Measured properties

Task: give the experimental result for CaCl2 (298 K).
Answer: formation enthalpy -795.4 kJ/mol

Q: What formation enthalpy has been measured for MoO3 (298 K)?
A: -755 kJ/mol.

Task: give the experimental result for Na2S.
Answer: formation enthalpy -369 kJ/mol

Task: give the experimental result for TiN (298.15 K).
Answer: formation enthalpy -337.65 kJ/mol

Task: give the experimental result for MgO (microcrystal, 298 K).
Answer: formation enthalpy -601.6 kJ/mol

Q: What formation enthalpy has been measured for WCl4?
A: -467 kJ/mol.

Q: What formation enthalpy has been measured for Ta2O5?
A: -2062 kJ/mol.

Task: give the experimental result for MgF2 (tetragonal).
Answer: formation enthalpy -1124 kJ/mol

Task: give the experimental result for YNi5 (298 K).
Answer: formation enthalpy -204 kJ/mol

Q: What formation enthalpy has been measured for UOCl2 (orthorhombic, 298 K)?
A: -1069.4 kJ/mol.

Task: give the experimental result for CaF2 (Fm-3m, fluorite, 298.15 K).
Answer: formation enthalpy -1225.2 kJ/mol

Task: give the experimental result for ZnSeO3 (α, approximate, derived from dissolution enthalpy, 298 K).
Answer: formation enthalpy -636.8 kJ/mol

Q: What formation enthalpy has been measured for NbNi (γ)?
A: -45.2 kJ/mol.

Q: What formation enthalpy has been measured for Ag2FeSnSe4 (298 K)?
A: -252.4 kJ/mol.

Q: What formation enthalpy has been measured for KCl (298 K)?
A: -437 kJ/mol.

Task: give the experimental result for Ti4O7 (β, 298 K).
Answer: formation enthalpy -3404.5 kJ/mol

Q: What formation enthalpy has been measured for NbSi2 (hexagonal, 298 K)?
A: -138.1 kJ/mol.

Task: give the experimental result for NaOCN (298 K).
Answer: formation enthalpy -405.39 kJ/mol

Task: give the experimental result for BeSeO4(H2O)4 (298.15 K).
Answer: formation enthalpy -2112.9 kJ/mol

Task: give the experimental result for NiO (composition NiO1.005, 298 K).
Answer: formation enthalpy -240.6 kJ/mol

Task: give the experimental result for CoS (precipitated).
Answer: formation enthalpy -80.75 kJ/mol

Q: What formation enthalpy has been measured for NH4NO3 (solid, 288 K)?
A: -367.9 kJ/mol.

Task: give the experimental result for PdTe2 (298.15 K).
Answer: formation enthalpy -75.75 kJ/mol

Q: What formation enthalpy has been measured for Ca4Al2(SO4)(OH)12(H2O)6 (298 K)?
A: -8778 kJ/mol.